Q: What pressure slope of the gap has been measured for GaAs (direct gap)?
A: 100 meV/GPa.